Laboratory data

HgTe (zincblende) by measurement -> melting point 670 °C
Pb5(PO4)3Cl (chloropyromorphite) by measurement -> melting point 1160 °C
H3BO3 by measurement -> melting point 170 °C
As2O3 (claudetite (monoclinic)) by measurement -> melting point 313 °C
PbTeO4 (incongruent) by measurement -> melting point 665 °C
N2O (solid) by measurement -> melting point -91 °C
Ca2Fe2O5 by measurement -> melting point 1440 °C
KTeCl3 (congruent) by measurement -> melting point 508 °C
ZnS (P63mc, wurtzite, at 150 atm) by measurement -> melting point 1850 °C
La (rounded to nearest 10 C) by measurement -> melting point 920 °C
Cs3ZrF7 by measurement -> melting point 760 °C
H3PO3 (Pna21) by measurement -> melting point 70 °C